Measured properties

Task: give the experimental result for CuAlS2 (chalcopyrite).
Answer: band gap 3.45 eV

Q: What band gap has been measured for LiNbO3?
A: 4.0 eV.

Q: What band gap has been measured for K2La2Ti3O10?
A: 3.6 eV.

Q: What band gap has been measured for SiC (F-43m, 3C, indirect, exciton gap)?
A: 2.39 eV.